Q: What heat capacity has been measured for Ni (Fm-3m, A1 (fcc))?
A: 26 J/(mol K).

Q: What heat capacity has been measured for Co (mean over 0 to 100 C, 273 to 373 K)?
A: 26 J/(mol K).

Q: What heat capacity has been measured for WO3 (α, 298 K)?
A: 73 J/(mol K).

Task: give the experimental result for Si (291 to 373 K).
Answer: heat capacity 21 J/(mol K)

Q: What heat capacity has been measured for Mo (Im-3m, bcc (A2), 298 K)?
A: 24 J/(mol K).

Q: What heat capacity has been measured for CaSO4(H2O)2 (gypsum, mean over the temperature range, 289 to 319 K)?
A: 186 J/(mol K).

Q: What heat capacity has been measured for Ti (mean over 0 to 100 °C, 273 to 373 K)?
A: 25 J/(mol K).

Q: What heat capacity has been measured for Ba2TiO4 (298 K)?
A: 146 J/(mol K).

Task: give the experimental result for Ag (Fm-3m, fcc (A1), 298 K).
Answer: heat capacity 26 J/(mol K)

Task: give the experimental result for TlI (298 K).
Answer: heat capacity 52 J/(mol K)

Task: give the experimental result for SnS (298 K).
Answer: heat capacity 49 J/(mol K)

Q: What heat capacity has been measured for K (298 K)?
A: 29 J/(mol K).

Task: give the experimental result for KOH (from polynomial fit to data, 298.15 K).
Answer: heat capacity 64 J/(mol K)

Task: give the experimental result for Cu (typical engineering value).
Answer: heat capacity 25 J/(mol K)

Q: What heat capacity has been measured for LaNi5 (298.15 K)?
A: 155 J/(mol K).

Q: What heat capacity has been measured for Nb (bcc, 293 K)?
A: 25 J/(mol K).